Experimental results

- BN (hexagonal, pyrolytic, at 1 MHz, in the basal plane): static permittivity (measured) 6.85